formula & method & pressure derivative of the bulk modulus \\
\hline
SiO2 (alpha-quartz, adiabatic modulus, 298 K) & experiment & 6.4 \\
SrTe & experiment & 5.6 \\
GeO2 (quartz) & experiment & 6.1 \\
NiI2 & experiment & 4.8 \\
KCl (isothermal pressure derivative of adiabatic modulus, 298 K) & experiment & 5.3 \\
MgO (298 K) & experiment & 4.4 \\
Mg0.9Fe0.1SiO3 (orthorhombic perovskite, isothermal, Birch-Murnaghan fit, 298 K) & experiment & 3.9 \\
LiI (Fm-3m, NaCl structure, adiabatic, dB_S/dP, 298 K) & experiment & 5.8 \\
W (isothermal) & experiment & 4.3 \\
Ar (solid, isothermal, 4 K) & experiment & 7.2 \\
Se & experiment & 2.7 \\
Os (P63/mmc, powder, hcp, isothermal, third-order Birch-Murnaghan fit, quasi-hydrostatic, 298 K) & experiment & 5 \\